Reported measurements

Si ((111) face, n-type, type-A epitaxial interface, 7-fold coordinated, ideality 1.3-1.5, with CoSi2) by measurement -> Schottky barrier for electrons 0.78 eV
GaAs ((-1-1-1) face, n-type, chemically etched surface, with Ni, 300 K) by measurement -> Schottky barrier for electrons 0.81 eV
AlAs ((100) face, n-type, MBE-grown As-rich (1x1) starting surface, with Al) by measurement -> Schottky barrier for electrons 0.99 eV
GaAs (with Sb, 300 K) by measurement -> Schottky barrier for electrons 0.86 eV
Ge ((100) face, n-type Sb-doped, ideality factor 1.51, with Au, 298 K) by measurement -> Schottky barrier for electrons 0.63 eV
Si ((001) face, n-type, defect-free region of interface, with CoSi2) by measurement -> Schottky barrier for electrons 0.76 eV
Si ((100) face, collector diode of spin-valve transistor, with Pt, 290 K) by measurement -> Schottky barrier for electrons 0.86 eV
SiC (P63mc, (0001) face, 4H, hydrogen-intercalated epitaxial graphene contact, Si-face, with C) by measurement -> Schottky barrier for electrons 0.75 eV
Al0.48In0.52As (n-type, with Pt) by measurement -> Schottky barrier for electrons 0.725 eV
Si (n-type, doping below 1e17 cm-3, with NiSi) by measurement -> Schottky barrier for electrons 0.66 eV
TiO2 (P42/mnm, rutile, n-type, in air, with Pt) by measurement -> Schottky barrier for electrons 0.5 eV
GaN (film, n-type, unintentionally doped, approximate value, with Pt) by measurement -> Schottky barrier for electrons 0.8 eV
SiC (P63mc, 6H, n-type, unannealed contact, with Co) by measurement -> Schottky barrier for electrons 1.06 eV
SiO2 (amorphous, film, photoelectric threshold, metal into oxide, with Ag, 300 K) by measurement -> Schottky barrier for electrons 3.7 eV
GaAs (n-type, with Mg, 300 K) by measurement -> Schottky barrier for electrons 0.77 eV
Si ((111) face, laterally homogeneous, image-force corrected, with FeSi2) by measurement -> Schottky barrier for electrons 0.98 eV
Si (n-type Si, with CoSi2) by measurement -> Schottky barrier for electrons 0.64 eV
Ge (n-type, sputtered, no nitrogen, with Ta) by measurement -> Schottky barrier for electrons 0.552 eV
Al0.48In0.52As (n-type, approximate, with Au) by measurement -> Schottky barrier for electrons 0.8 eV
GaP (chemically prepared surface, with Cu, 298 K) by measurement -> Schottky barrier for electrons 1.2 eV
InP (ECR plasma-etched surface without bias, close to unetched control; ideality factor 1.1, with Au) by measurement -> Schottky barrier for electrons 0.48 eV
GaAs (n-type, with Pb) by measurement -> Schottky barrier for electrons 0.91 eV
Si (n-type, ~0.5 ohm cm, with Au) by measurement -> Schottky barrier for electrons 0.73 eV
GaAs (n-type, electrodeposited Pt, unannealed, 5 um diode, with Pt, 298 K) by measurement -> Schottky barrier for electrons 0.89 eV